composition & method & hole mobility [cm²/(V s)] \\
\hline
Pb0.82Sn0.18Te (film, 1.6e+18 carriers per cm³, p-type, on Si, Hall, 77 K) & experiment & 6000 \\
CdTe (F-43m, zincblende, Hall) & experiment & 70 \\
HgI2 (literature best value) & experiment & 4 \\
GaN (P63mc, wurtzite, low doping, about 1e15 cm-3, 298 K) & experiment & 30 \\
GaAs (F-43m, zincblende, 298 K) & experiment & 360 \\
Si (guide value, pure material, 300 K) & experiment & 450 \\
CuIn3Te5 (F-43m, 3e+15 carriers per cm³, sphalerite, Hall, 300 K) & experiment & 0.1 \\
InP (F-43m, sphalerite, 298 K) & experiment & 200 \\
GaAs (ZnS type) & experiment & 420 \\
PbSe (cubic) & experiment & 640 \\
GaSe (hexagonal, Bridgman-grown) & experiment & 45 \\
InSb (293 K) & experiment & 500 \\
Hg0.77Cd0.23Te (film, 2e+15 carriers per cm³, p-type, MBE-grown, Hall, 40 K) & experiment & 660 \\
RhSb3 (Im-3, skutterudite, approximate, 298 K) & experiment & 7000 \\
SiC (4H) & experiment & 140 \\
GaSb & experiment & 750 \\